Reported measurements

Pd3HgTe3 (at 546 nm, temagamite, R1) by measurement -> reflectance 53 %
W (at 1600 nm) by measurement -> reflectance 78 %
Bi4Se2S (R-3m, at 580 nm, laitakarite, R1, lower of two polarised values) by measurement -> reflectance 44 %
Ge (amorphous, at 250 nm, mainly polished surfaces, 298 K) by measurement -> reflectance 48 %
Cu2O (cuprite, visible light) by measurement -> reflectance 27 %
TlSb4.36As0.64S8 (P21/c, at 640 nm, parapierrotite, R2, higher polarised reflectance) by measurement -> reflectance 36 %
Al2O3 (at 16000 nm, sapphire) by measurement -> reflectance 62 %
MoTe2 (at 517 nm, 2H) by measurement -> reflectance 44 %
FeTe2 (at 480 nm, frohbergite) by measurement -> reflectance 51 %
Nb (at 551 nm) by measurement -> reflectance 50 %
AgSbS2 (at 370 nm, miargyrite, unpolarised, mean of measurements) by measurement -> reflectance 36 %
NiS (R3m, millerite, visible) by measurement -> reflectance 54 %
Cu2FeSn3S8 (I41/a, at 400 nm, rhodostannite, R1, polished section of natural mineral) by measurement -> reflectance 29 %
Al (film, at 1060 nm, evaporated and measured in high vacuum, 298 K) by measurement -> reflectance 94 %
Ni (at 2000 nm) by measurement -> reflectance 84 %
Al (film, at 1200 nm, evaporated on glass, 293 K) by measurement -> reflectance 90 %